Values from experiment

| formula | heat of fusion [kJ/mol], measured |
|---|---|
| Ag (cubic) | 11.95 |
| WOCl4 | 33 |
| CrCl2 | 37 |
| Sr3(PO4)2 | 77.4 |
| Mn2SiO4 | 94.6 |
| La (enthalpy term of linear free energy of melting) | 6.19 |
| NiO | 50.6 |
| Cu2S (enthalpy term of linear free energy of melting) | 9 |
| PaCl5 | 39.4 |
| K (enthalpy term of linear free energy of melting) | 2.335 |
| SF6 (at triple point) | 5.02 |
| Zn | 7.33 |
| Au | 12.4 |
| SbBr3 | 14.6 |
| K (Im-3m, bcc) | 2.32 |
| S | 1.7175 |
| Na2CrO4 | 24.7 |
| Zr | 14.6 |
| SO3 (β) | 12.4 |
| MgSiO3 (metastable congruent melting, 1834 K) | 73.2 |
| Al6BeO10 | 402 |
| NaPb | 17 |
| CsF | 22.6 |
| PuBr3 | 51.5 |